Measured properties

Q: What activation energy of diffusion has been measured for CaFe2O4 (for Fe, 1073 to 1473 K)?
A: 72 kcal/mol.

Q: What activation energy of diffusion has been measured for Li2Si2O5 (amorphous, glass, 18O tracer, for O, 623 to 723 K)?
A: 20.6 kcal/mol.

Q: What activation energy of diffusion has been measured for Cr0.218Ni0.782 (for Cr)?
A: 58 kcal/mol.

Task: give the experimental result for Zr (Im-3m, polycrystal, β, first of two Arrhenius terms listed, for Mo, 1173 to 1908 K).
Answer: activation energy of diffusion 35.2 kcal/mol